Laboratory data

Experiments find that Fe3Se4 (just below heat-capacity peak near 307 K, 297.22 K) has a heat capacity of 220.2 J/(mol K).

Experiment gives RbBr (283 K) a heat capacity of 51.2 J/(mol K).

Experiment gives Al2O3 (R-3c, sapphire, 293 K) a heat capacity of 78.05 J/(mol K).

Experiments find that C (diamond, 293 K) has a heat capacity of 5.672 J/(mol K).

Experiment gives Na a heat capacity of 28.74 J/(mol K).

Experiments find that Zn (300 K) has a heat capacity of 25.45 J/(mol K).

Experiment gives MnO2 (pyrolusite, 298 K) a heat capacity of 54.14 J/(mol K).

Experiments find that Pt (bulk, 298 K) has a heat capacity of 26.1 J/(mol K).